Measured properties

When Lu (elastic, 0 K) is measured, the Debye temperature is 185 K.

Researchers measured Pb (fit where Cv is about half the Dulong-Petit value, calorimetric) and found that its Debye temperature is 88 K.

Researchers measured NbC0.845 (Fm-3m, B1, disordered, calorimetric) and found that its Debye temperature is 325 K.

When Ca (limit T to 0 K, calorimetric) is measured, the Debye temperature is 229 K.

Researchers measured Ag (from specific heat between half and 1.5 times theta, calorimetric) and found that its Debye temperature is 220 K.

Researchers measured C (Fd-3m, diamond, approximate value) and found that its Debye temperature is 1950 K.

When MnS (neutral-atom scattering factors, diffraction) is measured, the Debye temperature is 318 K.

Researchers measured KBr (low-temperature limit, calorimetric) and found that its Debye temperature is 177 K.

Researchers measured TlV6S8 (approximate, narrow fit range above Tc, calorimetric) and found that its Debye temperature is 90 K.

When MgO (Fm-3m, rock salt, Hill average from single-crystal constants, elastic, 293 K) is measured, the Debye temperature is 941.3 K.

When Ge (diamond structure) is measured, the Debye temperature is 375 K.

Researchers measured Zn (calorimetric) and found that its Debye temperature is 308 K.

Researchers measured FeCl3 (effective value, from Fe-57 recoil-free fraction) and found that its Debye temperature is 225 K.

When H2O (ice Ih) is measured, the Debye temperature is 218 K.

When CdGeAs2 is measured, the Debye temperature is 253 K.

Researchers measured Cu (best fit of Debye model to heat capacity over a wide temperature range, calorimetric) and found that its Debye temperature is 308 K.

Researchers measured Sc (high-purity, electrotransport refined, from 1-20 K data, calorimetric) and found that its Debye temperature is 346.7 K.

Researchers measured Ba (from low-temperature heat capacity, calorimetric) and found that its Debye temperature is 110 K.

When CaF2 (from low-temperature specific heat, calorimetric) is measured, the Debye temperature is 510 K.

When Cu is measured, the Debye temperature is 313 K.

Researchers measured InAs (referred to 0 K) and found that its Debye temperature is 249 K.

When Th (low-temperature limit) is measured, the Debye temperature is 165 K.

Researchers measured InSb (zincblende, 300 K) and found that its Debye temperature is 203 K.

Researchers measured InAs (F-43m, zincblende, 300 K) and found that its Debye temperature is 280 K.

When Eu (value at 0 K, elastic) is measured, the Debye temperature is 118 K.

When N2 (solid, from specific heat at T near half the Debye temperature, calorimetric) is measured, the Debye temperature is 70 K.

Researchers measured Ni (elastic) and found that its Debye temperature is 410 K.

Researchers measured C (Fd-3m, diamond) and found that its Debye temperature is 2050 K.

Researchers measured Al (from T^3 law near 0 K, calorimetric) and found that its Debye temperature is 426 K.

When Bi2Te3 (R-3m) is measured, the Debye temperature is 155 K.

Researchers measured Rb (Im-3m, bcc, 0 K) and found that its Debye temperature is 54 K.

Researchers measured Ag (low-temperature limit, calorimetric, 1 to 5 K) and found that its Debye temperature is 225 K.